Measured properties

Measurements on ErMo6S8 (Chevrel) yield a Néel temperature of 0.2 K.

By experiment, one obtains for MgV2O4 (spinel) a Néel temperature of 45 K.

By experiment, one obtains for Pd2MnIn (ordered) a Néel temperature of 142 K.

By experiment, one obtains for GdCu2Si2 (I4/mmm, ThCr2Si2 type) a Néel temperature of 13.5 K.

Measurements on GdBa2Cu3O7 (Gd sublattice; oxygen content nominal) yield a Néel temperature of 2.23 K.

Measurements on Ce0.6Y0.4Pd2Si2 yield a Néel temperature of 3 K.

Measurements on GdBa2Cu3O7 (rare-earth moment ordering; oxygen content 7-x) yield a Néel temperature of 2.1 K.

Measurements on AmO2 (243Am sample; transition not seen by neutron diffraction or Mössbauer) yield a Néel temperature of 8.5 K.

Measurements on Ba2MnWO6 (Fm-3m, double perovskite) yield a Néel temperature of 7.5 K.

Measurements on NaFeGe2O6 (C2/c, powder, pyroxene, incommensurate helical order) yield a Néel temperature of 13 K.

Measurements on GdBrH0.67 yield a Néel temperature of 35 K.

Measurements on LaMn7O12 (AA'3B4O12 ordered perovskite, A'-site Mn3+ sublattice) yield a Néel temperature of 21 K.

Measurements on KMn0.465Ni0.535F3 yield a Néel temperature of 171 K.

Measurements on TbNi2B2C yield a Néel temperature of 14.3 K.

By experiment, one obtains for DyMnO3 (Pnma, orthorhombic perovskite, approximate; incommensurate to paramagnetic transition) a Néel temperature of 40 K.

By experiment, one obtains for Mn0.5Fe0.5Ge (P213, B20, helimagnetic ordering) a Néel temperature of 185 K.

Measurements on NaCrO2 yield a Néel temperature of 41 K.

By experiment, one obtains for La0.2Sr0.8MnO3 (polycrystal, C-type antiferromagnetic, approximate) a Néel temperature of 265 K.

Measurements on KFeF3 yield a Néel temperature of 115 K.

By experiment, one obtains for CsNiBr3 a Néel temperature of 14 K.

Measurements on Fe0.6Zn0.4F2 (P42/mnm, rutile) yield a Néel temperature of 47 K.

By experiment, one obtains for Ce7Ni3 (P63mc, Th7Fe3 type) a Néel temperature of 1.7 K.

Measurements on Cu0.85V2O5 (Cm, ε, monoclinic, approximate) yield a Néel temperature of 125 K.

Measurements on NpAs yield a Néel temperature of 172.5 K.

Measurements on Ho0.5Dy0.5 (onset of helical order) yield a Néel temperature of 160 K.

By experiment, one obtains for Mn3Zn0.96N (approximate, first-order transition) a Néel temperature of 185 K.

Measurements on MgCr2O4 (spinel) yield a Néel temperature of 13 K.

Measurements on MnPd (P4/mmm, CuAuI type) yield a Néel temperature of 810 K.